Measured properties

## CaSO4 (Cmcm, anhydrite)
Experimental results
shear modulus: 34 GPa

## Co85P15 (amorphous, electrodeposited, magnetically unsaturated, 298 K)
Experimental results
shear modulus: 39 GPa

## Mn3Al2Si3O12 (spessartite, garnet, 95 mol% spessartite, 298 K)
Experimental results
shear modulus: 96.3 GPa

## Ag (polycrystal)
Experimental results
shear modulus: 26.69 GPa

## K (low reliability, 90 K)
Experimental results
shear modulus: 1.3 GPa

## Cu (polycrystal, tough pitch copper)
Experimental results
shear modulus: 48.28 GPa

## CoO
Experimental results
shear modulus: 70 GPa

## Mg0.44Fe0.56O (magnesiowustite, isotropic average from single-crystal constants)
Experimental results
shear modulus: 75 GPa